Reported measurements

Pt by measurement -> unit cell a = 3.93 Å
Ti8S9 (R-3m, rhombohedral, 9 sulphur layers, nominal composition Ti1.71S2) by measurement -> unit cell a = 3.42 Å, c = 26.49 Å